Palladium diphosphide is characterized by a band gap of around 0.65 eV.

With a band gap of 2.0 eV, boron monophosphide is a semiconductor.

Pb₃P₂S₈ ($E_g$ = 2.4 eV) is a semiconductor.

For thorium monophosphide, the band gap is zero.